Researchers measured Fe0.512Ni0.488 (50Ni-Fe wt%) and found that its density is 8.25 g/cm³.
When Ce(SO4)2 (orthorhombic) is measured, the density is 3.79 g/cm³.